Laboratory data

- LaN (Fm-3m, B1, computed per mole of metal atoms, not per mole of all atoms, calorimetric): Debye temperature (experimental) 300 K
- RbBr (calorimetric): Debye temperature (experimental) 135 K
- C (Fd-3m, diamond): Debye temperature (experimental) 1900 K
- K (average over temperature range of specific-heat data, calorimetric): Debye temperature (experimental) 99 K
- Re (P63/mmc, hcp, 298 K): Debye temperature (experimental) 275 K
- InSb (F-43m, zincblende, referred to 0 K, elastic, 0 K): Debye temperature (experimental) 205 K
- Mo (effective bulk value, high-energy LEED limit, diffraction): Debye temperature (experimental) 380 K
- Mo (from specific heat near T = half the Debye temperature, calorimetric): Debye temperature (experimental) 375 K
- Pt (from specific heat at half the Dulong-Petit value, calorimetric): Debye temperature (experimental) 230 K
- Rb (bcc, low-temperature value): Debye temperature (experimental) 56 K
- As2O5 (effective value at T near half the Debye temperature, calorimetric): Debye temperature (experimental) 240 K
- SnSe (Pnma, from sound velocities along b, elastic, 300 K): Debye temperature (experimental) 142 K
- Ag (room temperature fit, calorimetric, 298 K): Debye temperature (experimental) 215 K
- FeF2: Debye temperature (experimental) 298 K
- Cu (from low-temperature T^3 heat capacity, calorimetric): Debye temperature (experimental) 344 K
- KI (near 0 K, from T^3 law, calorimetric): Debye temperature (experimental) 132 K
- Ta (bcc): Debye temperature (experimental) 230 K
- W (resistivity): Debye temperature (experimental) 333 K
- Ge (Fd-3m, diamond cubic, from low-temperature specific heat, calorimetric): Debye temperature (experimental) 378 K
- Fe (Im-3m, bcc, calorimetric, 293 K): Debye temperature (experimental) 400 K
- U (approximate value): Debye temperature (experimental) 160 K
- Al (from data near half the Debye temperature, calorimetric): Debye temperature (experimental) 385 K
- Bi2Te3 (near 0 K, from T^3 law, calorimetric): Debye temperature (experimental) 155 K
- ZnS (cubic, 300 K): Debye temperature (experimental) 315 K